| composition | unit cell, measured |
|---|---|
| CsMg2Al5Si4O18 (P6/mcc, polycrystal, hexagonal cordierite, crystallized from glass, 298 K) | a = 9.8 Å, c = 9.46 Å |
| CrS (P63/mmc, NiAs type (B8)) | c = 5.71 Å |
| S8O | a = 13.2 Å, b = 7.97 Å, c = 8.1 Å |
| AgGaGe5Se12 | a = 12.41 Å, b = 23.77 Å, c = 7.14 Å |
| YBa2Cu4O8 (orthorhombic 124, approximate, rounded value) | a = 3.9 Å, b = 3.9 Å, c = 27.2 Å |
| Ca12Al2Si18O33(OH)36 (tacharanite, cell with doubled b) | a = 17.07 Å, b = 7.28 Å, c = 27.96 Å |
| YFe2 (Fd-3m, C15) | a = 7.37 Å |
| PbMn0.5W0.5O3 (monoclinic perovskite, Mn(II)/W(VI) form, perovskite subcell) | a = 4.06 Å, b = 4.03 Å, c = 4.06 Å |
| Al(UO2)2(PO4)2(OH)(H2O)8 (threadgoldite, monoclinic) | c = 19.75 Å |
| CeNi9In2 (YNi9In2 type) | a = 8.25 Å, c = 4.85 Å |
| NiTi (Pm-3m, CsCl type) | a = 3.02 Å |
| NaLa(SeO4)2(H2O)2 | a = 11.42 Å, b = 7.13 Å, c = 11.18 Å |
| U2N3 (body-centred cubic) | a = 10.68 Å |
| CeLuO3 (orthorhombic perovskite, 298 K) | a = 5.79 Å, b = 6 Å, c = 8.34 Å |
| Mo6Se7Br | a = 9.65 Å, c = 11.02 Å |
| Pb9K(AsO4)5(SiO4) (P63/m, apatite) | a = 10.06 Å, c = 7.4 Å |